When NH4H2PO4 (small alternating voltage, along b, 298 K) is measured, the static permittivity is 56. Researchers measured NaCl (at 1592 Hz, along [100], 300 K) and found that its static permittivity is 5.9171. When Si3N4 (amorphous, film, vapor-phase or sputtered film) is measured, the static permittivity is 7.6. Researchers measured Na0.5Bi4.5Ti4O15 (ceramic, doped with 0.375 wt% MnCO3) and found that its static permittivity is 140.